Experimental results

composition & method & formation enthalpy [kJ/mol] \\
\hline
H3BO3 & experiment & -1090 \\
CdSO4 (298 K) & experiment & -933 \\
LaCl3 & experiment & -1100 \\
CaSe & experiment & -368 \\
Ta2O5 (298 K) & experiment & -2050 \\
PbCO3 (cerussite, 298 K) & experiment & -703 \\
HgO (red orthorhombic, 298 K) & experiment & -91 \\
CaH2 (orthorhombic, 298 K) & experiment & -186 \\
FeCr2O4 (298 K) & experiment & -1460 \\
ThO2 (298.15 K) & experiment & -1230 \\
Na5Al3F14 (P4/mnc, chiolite, 298.15 K) & experiment & -7580 \\
FeSiO3 (298 K) & experiment & -1200 \\
Ba(OH)2 (298 K) & experiment & -946 \\
Sr(IO3)2 (298 K) & experiment & -1020 \\
Fe5Si3 (298 K) & experiment & -245 \\
BaF2 (Fm-3m, fluorite) & experiment & -1210 \\
CoSO4(H2O)7 (monoclinic) & experiment & -2980 \\
CdSe (α, selected value from second and third law evaluations, 298.15 K) & experiment & -143 \\
Ca10(PO4)6F2 (fluoroapatite, 298 K) & experiment & -13700 \\
Na2CO3(H2O)10 (monoclinic, 298 K) & experiment & -4080 \\
MoO2 (298 K) & experiment & -588 \\
Fe2Si & experiment & -78 \\
HgNa3 & experiment & -47 \\
BaCO3 (II, witherite, 298 K) & experiment & -1220 \\